Experimental results

- Ta (Im-3m, bcc): linear thermal expansion coefficient (measured) 5.9 10⁻⁶/K
- W (1273 K): linear thermal expansion coefficient (measured) 5.2 10⁻⁶/K
- UO2 (particle size 0-5 um, on heating, 1073 to 1533 K): linear thermal expansion coefficient (measured) 13 10⁻⁶/K
- CaCO3 (R-3c, calcite, mean, measured up to 524 C, along a): linear thermal expansion coefficient (measured) -3.7 10⁻⁶/K
- WC (P-6m2, α-WC, along c): linear thermal expansion coefficient (measured) 4.9 10⁻⁶/K
- Fe (at standard temperature): linear thermal expansion coefficient (measured) 11.7 10⁻⁶/K
- C (polycrystal, graphite, HOPG, along c): linear thermal expansion coefficient (measured) 27 10⁻⁶/K
- SrMo0.9Co0.1O3 (perovskite, oxygen-deficient, in air, 573 to 1123 K): linear thermal expansion coefficient (measured) 13.4 10⁻⁶/K
- SrMo0.8Fe0.2O3 (perovskite, oxygen-deficient, in 5% H2-N2, 573 to 1123 K): linear thermal expansion coefficient (measured) 13.4 10⁻⁶/K
- U (α, along a, 298 to 923 K): linear thermal expansion coefficient (measured) 36.4 10⁻⁶/K
- Lu (polycrystal, polycrystalline average calculated from measured single-crystal expansion, 1200 K): linear thermal expansion coefficient (measured) 14.8 10⁻⁶/K
- Zn (polycrystal, recommended, averaged from single-crystal data, 500 K): linear thermal expansion coefficient (measured) 32.8 10⁻⁶/K
- Lu (P63/mmc, A3 (hP2), along c, 297 K): linear thermal expansion coefficient (measured) 20 10⁻⁶/K
- Ni (773 to 873 K): linear thermal expansion coefficient (measured) 17.1 10⁻⁶/K
- VC (293 to 2073 K): linear thermal expansion coefficient (measured) 8.1 10⁻⁶/K
- Pr2Fe14B (P42/mnm, mean linear, from Curie temperature to 1000 K): linear thermal expansion coefficient (measured) 16.2 10⁻⁶/K
- Li0.05Mg2Al4.05Si4.95O18 (hexagonal cordierite (indialite structure), along c, 298 to 1083 K): linear thermal expansion coefficient (measured) -1.7 10⁻⁶/K
- Cr (averaged over directions, 600 K): linear thermal expansion coefficient (measured) 9.1 10⁻⁶/K
- CdI2 (323 K): linear thermal expansion coefficient (measured) 29.1 10⁻⁶/K
- Na (bcc, 294 K): linear thermal expansion coefficient (measured) 71.1 10⁻⁶/K
- Mn (δ, 1410 to 1517 K): linear thermal expansion coefficient (measured) 41.6 10⁻⁶/K
- Ti (293 to 373 K): linear thermal expansion coefficient (measured) 8.35 10⁻⁶/K
- SiC (ceramic, hot-pressed, <1% porosity): linear thermal expansion coefficient (measured) 4.8 10⁻⁶/K
- W (773 K): linear thermal expansion coefficient (measured) 5.4 10⁻⁶/K
- Pb (99.9% pure, 293 to 473 K): linear thermal expansion coefficient (measured) 30 10⁻⁶/K
- Fe (alpha): linear thermal expansion coefficient (measured) 12.1 10⁻⁶/K
- Cu (100 K): linear thermal expansion coefficient (measured) 10.5 10⁻⁶/K
- Cr2O3: linear thermal expansion coefficient (measured) 7.8 10⁻⁶/K
- InSb (100 K): linear thermal expansion coefficient (measured) 2.8 10⁻⁶/K
- Fe (150 K): linear thermal expansion coefficient (measured) 8.2 10⁻⁶/K
- Si (1000 K): linear thermal expansion coefficient (measured) 4.4 10⁻⁶/K
- CdSnAs2 (along a, 300 K): linear thermal expansion coefficient (measured) 3.2 10⁻⁶/K